Researchers measured SiO2 (amorphous, 298 K) and found that its thermal conductivity is 0.014 W/(cm K).